Measured properties

Researchers measured Mg2SiO4 (forsterite, axis labelled Z, along Z, 293 to 873 K) and found that its linear thermal expansion coefficient is 7.6 10⁻⁶/K.